Laboratory data

BaBe2Si2O7 (Pna21, at 589 nm, barylite, natural, Franklin, middle principal value) by measurement -> refractive index 1.702
Cs2Ni(SO4)2(H2O)6 (at 656 nm, greatest principal value) by measurement -> refractive index 1.5137
CsH2AsO4 (at 694.3 nm, in the basal plane, 298 K) by measurement -> refractive index 1.5632
TmCl3(H2O)6 (at 589.3 nm, monoclinic, least principal value) by measurement -> refractive index 1.574